Task: give the experimental result for AgI (iodargyrite, along c, 298 K).
Answer: linear thermal expansion coefficient -3.1 10⁻⁶/K

Q: What linear thermal expansion coefficient has been measured for Be (294 to 589 K)?
A: 14.4 10⁻⁶/K.

Task: give the experimental result for Th (α, 298 K).
Answer: linear thermal expansion coefficient 11.4 10⁻⁶/K

Task: give the experimental result for Pb (273 to 373 K).
Answer: linear thermal expansion coefficient 27.99 10⁻⁶/K

Q: What linear thermal expansion coefficient has been measured for SmS?
A: 11.7 10⁻⁶/K.

Task: give the experimental result for Al (approximate).
Answer: linear thermal expansion coefficient 24 10⁻⁶/K

Q: What linear thermal expansion coefficient has been measured for Si3N4 (amorphous, film, 300 K)?
A: 2.8 10⁻⁶/K.

Q: What linear thermal expansion coefficient has been measured for SiO2 (α-quartz, along c, 273 to 391 K)?
A: 8.7 10⁻⁶/K.

Task: give the experimental result for ThO2 (273 to 1000 K).
Answer: linear thermal expansion coefficient 9.14 10⁻⁶/K

Q: What linear thermal expansion coefficient has been measured for Cu (commercial purity, 293 K)?
A: 17 10⁻⁶/K.

Q: What linear thermal expansion coefficient has been measured for BaTiO3 (300 K)?
A: 8.1 10⁻⁶/K.

Task: give the experimental result for Al (mean up to 100 C).
Answer: linear thermal expansion coefficient 24 10⁻⁶/K

Q: What linear thermal expansion coefficient has been measured for La2Zr2O7 (mean value)?
A: 9.5 10⁻⁶/K.

Task: give the experimental result for Al (commercial purity, 293 to 573 K).
Answer: linear thermal expansion coefficient 25.6 10⁻⁶/K

Q: What linear thermal expansion coefficient has been measured for BaAl2Si2O8 (ceramic)?
A: 4 10⁻⁶/K.

Task: give the experimental result for Mn (α, 373 K).
Answer: linear thermal expansion coefficient 25.2 10⁻⁶/K

Q: What linear thermal expansion coefficient has been measured for KGd(WO4)2 (Yb-doped, principal axis of thermal expansion, along X2')?
A: 2.83 10⁻⁶/K.

Q: What linear thermal expansion coefficient has been measured for La1.8Er0.2Mo2O9?
A: 11 10⁻⁶/K.

Q: What linear thermal expansion coefficient has been measured for Fe0.905Co0.095 (provisional evaluated values, well-annealed alloy, 10 wt% Co, 500 K)?
A: 12.4 10⁻⁶/K.

Q: What linear thermal expansion coefficient has been measured for Al (Fm-3m, fcc, 273 to 373 K)?
A: 23.1 10⁻⁶/K.

Task: give the experimental result for NaF (cubic).
Answer: linear thermal expansion coefficient 33.5 10⁻⁶/K

Q: What linear thermal expansion coefficient has been measured for TaC (298 to 1273 K)?
A: 6.3 10⁻⁶/K.

Q: What linear thermal expansion coefficient has been measured for Pr (P63/mmc, polycrystal, double c.p.h., 293 K)?
A: 5.4 10⁻⁶/K.

Q: What linear thermal expansion coefficient has been measured for ZnSe (approximate value, 298 K)?
A: 7 10⁻⁶/K.